Laboratory data

[experimental] Pd (Fm-3m, fcc): transverse speed of sound = 1900 m/s
[experimental] SiC (ceramic, hot-pressed): transverse speed of sound = 7700 m/s